By experiment, one obtains for NaF (at 199 nm, 293 K) a refractive index of 1.4.
Measurements on CaFeSi2O6 (at 589 nm, hedenbergite) yield a refractive index of 1.7.
By experiment, one obtains for Ca0.54Mg1.46Si2O6 (at 589 nm, clinopyroxene, least principal value) a refractive index of 1.7.
Measurements on MgAl2O4 (Fd-3m, at 589 nm, spinel, natural mineral) yield a refractive index of 1.7.
Measurements on Zn2(AsO4)(OH) (Pnnm, at 589 nm, adamite, natural, Mapimi, middle principal value) yield a refractive index of 1.7.
By experiment, one obtains for InN (P63mc, film, at 1600 nm, wurtzite, n-type, near free-carrier plasma resonance) a refractive index of 1.6.
Measurements on GaSb (amorphous, film, zero-frequency limit, electronic part only, 298 K) yield a refractive index of 4.3.
Measurements on KAlSi3O8 (C2/m, at 589 nm, orthoclase, single value for birefringent mineral) yield a refractive index of 1.5.
By experiment, one obtains for AlN (P63mc, at 413.3 nm, wurtzite, 300 K) a refractive index of 2.1.
Measurements on SiO1.94N0.06 (amorphous, film, PECVD at 300 C, may contain hydrogen) yield a refractive index of 1.5.
Measurements on HIO3 (at 532 nm, greatest principal value, 293 K) yield a refractive index of 2.
Measurements on Cr (at 632.8 nm, 298 K) yield a refractive index of 3.1.
By experiment, one obtains for SrCO3 (Pnma, at 589 nm, strontianite, greatest principal value) a refractive index of 1.7.
Measurements on AgI (at 589 nm, α (hexagonal, iodyrite), in the basal plane) yield a refractive index of 2.2.
Measurements on Ca2B4O4(OH)7Cl(H2O)7 (C2/c, at 589 nm, hydrochlorborite, greatest principal value) yield a refractive index of 1.5.
By experiment, one obtains for AgI (P63mc, at 589 nm, wurtzite (B4), in the basal plane) a refractive index of 2.2.
By experiment, one obtains for Zr(SO4)2(H2O)4 (Fddd, at 589.3 nm, orthorhombic, middle principal value) a refractive index of 1.7.
By experiment, one obtains for VOSO4(H2O)5 (at 589 nm, minasragrite, least principal value) a refractive index of 1.5.
By experiment, one obtains for Ca3Al2Si3O12 (at 589 nm, grossular garnet) a refractive index of 1.7.
By experiment, one obtains for NH4H2AsO4 (at 300 nm, tetragonal, along c) a refractive index of 1.6.
Measurements on ZrO2 (film, at 632.8 nm, cw-laser or electron-beam evaporated film, below bulk value) yield a refractive index of 1.9.
By experiment, one obtains for Li2NaPO4 (at 589 nm, least principal value) a refractive index of 1.5.
Measurements on LiKSO4 (at 656.3 nm, hexagonal, along c) yield a refractive index of 1.5.
By experiment, one obtains for Ge (at 1300 nm) a refractive index of 4.3.
By experiment, one obtains for Na4Ca2Mg3Al8(SO4)10(SiO4)2(OH)10(H2O)40 (at 589 nm, chessexite, least principal value) a refractive index of 1.5.
Measurements on C (Fd-3m, at 226 nm, diamond) yield a refractive index of 2.7.
Measurements on Ta2O5 (film, at 550 nm, indicative, varies with preparation) yield a refractive index of 2.1.
By experiment, one obtains for NH4H2AsO4 (at 656.3 nm, in the basal plane) a refractive index of 1.6.
Measurements on Sb2O3 (at 589 nm, senarmontite, natural mineral) yield a refractive index of 2.1.
By experiment, one obtains for ZnO (P63mc, at 363.71 nm, wurtzite, near absorption edge, along c, 4.2 K) a refractive index of 3.5.
By experiment, one obtains for CdS (at 575 nm, hexagonal, along c) a refractive index of 2.5.
Measurements on PbS (at 250.5 nm) yield a refractive index of 1.5.